Reported measurements

According to lab measurements, NbGe2 (P6222, CrSi2 type) has a Seebeck coefficient of 12 μV/K.
In the laboratory, Bi2Te3 (film, 2.7e+19 carriers per cm³, n-type, 298 K) shows a Seebeck coefficient of -207 μV/K.
According to lab measurements, PbZn0.01Se (polycrystal, 3.5e+19 carriers per cm³, face-centred cubic, n-type, 300 K) has a Seebeck coefficient of -64 μV/K.
In the laboratory, Mg2Si0.6Sn0.4 (polycrystal, 1.8e+20 carriers per cm³, n-type, Sb-doped, Mg excess, 298 K) shows a Seebeck coefficient of -108 μV/K.
In the laboratory, CoGe (undoped, metallic resistivity, 300 K) shows a Seebeck coefficient of -82 μV/K.
In the laboratory, NbC0.908 shows a Seebeck coefficient of -5.5 μV/K.
In the laboratory, CuRh0.9Mg0.1O2 (delafossite, approximate value, metallic p-type, 1000 K) shows a Seebeck coefficient of 170 μV/K.
In the laboratory, Th (100 K) shows a Seebeck coefficient of 0.6 μV/K.